Values from experiment

composition, source, diffusion prefactor D0 [cm²/s]
"Fe (Im-3m, α, for Fe)", lab-measured, 1.9
"Si (intrinsic doping, inert N2 ambient, for P, 1223 to 1523 K)", lab-measured, 5.3